As measured, TiH2 (fcc) is found to have a unit cell of a = 4.44 Å.

Bi1.67Mg0.64Nb1.53O7 (Fd-3m, pyrochlore) was studied experimentally, and its unit cell equals a = 10.561 Å.

As measured, Fe2O3 (R-3c, powder, hematite, natural mineral in iron ore) is found to have a unit cell of a = 5.03 Å, c = 13.76 Å.

As measured, BaHCl (P4/nmm, PbFCl type) is found to have a unit cell of a = 4.408 Å, c = 7.202 Å.

As measured, Ta1.88Al0.12O4.88 (powder, L-Ta2O5 related, incommensurately modulated, average subcell of incommensurate structure, 973 K) is found to have a unit cell of a = 6.246 Å, b = 3.652 Å, c = 3.877 Å.

As measured, NiUO4 (α) is found to have a unit cell of a = 4.82 Å, b = 11.627 Å, c = 5.188 Å.

Cs2Sn3Se7 (monoclinic) was studied experimentally, and its unit cell equals a = 23.214 Å, b = 13.679 Å, c = 14.657 Å.

GaS (cubic) was studied experimentally, and its unit cell equals a = 5.5 Å.